- Ca(NO3)2(H2O)4: melting point (experimental) 47 °C
- MnO (manganosite): melting point (experimental) 1781 °C
- Ho: melting point (experimental) 1475 °C
- K2Pb2(SO4)3: melting point (experimental) 948 °C